Values from experiment

| composition | bond length [Å], measured |
|---|---|
| SiO2 (amorphous, film, pyrolytic oxide from silane, deposited at 340 C, for Si-O, 298 K) | 1.62 |
| CuI (F-43m, sphalerite (B3), for Cu-I) | 2.624 |
| Mg (hcp, average of the two near-neighbour distances, for Mg-Mg, 298 K) | 3.2 |
| CO2 (Pa-3, for C-O) | 1.15 |
| CoO (mean M-X distance, for Co-O) | 2.133 |
| W (Im-3m, bcc, for W-W, 298 K) | 2.741 |
| Cs3Mo2Cl9 (for Mo-Mo) | 2.67 |
| Mn (beta, cubic, for Mn-Mn, 298 K) | 2.37 |